Table 1. Gap of some solids
Material	$E_g$ (eV)
Cr23C6	0
CrB	0